## NaO2 (298 K)
Experimental results
heat capacity: 72 J/(mol K)

## VC (cubic)
Experimental results
heat capacity: 33 J/(mol K)

## Nd (α, dhcp, 300 K)
Experimental results
heat capacity: 27 J/(mol K)

## Au (293 to 373 K)
Experimental results
heat capacity: 26 J/(mol K)

## Si (Fd-3m, diamond, labelled as cV, 300 K)
Experimental results
heat capacity: 20 J/(mol K)

## KClO4 (298 K)
Experimental results
heat capacity: 112 J/(mol K)

## V (bcc, 293 K)
Experimental results
heat capacity: 26 J/(mol K)

## Cs2U2O7 (from fitted heat capacity equation, 298.15 K)
Experimental results
heat capacity: 231 J/(mol K)

## Na2Ti2O5 (298 K)
Experimental results
heat capacity: 174 J/(mol K)

## Sb2S3 (300 K)
Experimental results
heat capacity: 124 J/(mol K)

## Al (approximate, 293 K)
Experimental results
heat capacity: 25 J/(mol K)

## Pu (298 K)
Experimental results
heat capacity: 32 J/(mol K)

## Fe
Experimental results
heat capacity: 25 J/(mol K)

## Na2TiO3 (300 K)
Experimental results
heat capacity: 131 J/(mol K)

## Si (fcc, 293 K)
Experimental results
heat capacity: 20 J/(mol K)

## KAl(SO4)2 (296.5 K)
Experimental results
heat capacity: 192 J/(mol K)